- S (γ (monoclinic)): melting point (experimental) 107 °C
- Ga3Ho5 (incongruent): melting point (experimental) 1230 °C
- NiCl2 (sublimes at 1 atm slightly below this): melting point (experimental) 1000 °C
- Fe0.67V0.33 (minimum of the liquidus): melting point (experimental) 1470 °C